SnCl2 | experimental | heat of fusion 12.77 kJ/mol
BaSO4 | experimental | heat of fusion 40.58 kJ/mol
TiCl4 | experimental | heat of fusion 9.4 kJ/mol
Na2SO4 (I) | experimental | heat of fusion 23.85 kJ/mol
PuBr3 (Cmcm) | experimental | heat of fusion 56.1 kJ/mol
PbF2 (β) | experimental | heat of fusion 14.728 kJ/mol
CdI2 | experimental | heat of fusion 21 kJ/mol
Au (Fm-3m, fcc) | experimental | heat of fusion 12.55 kJ/mol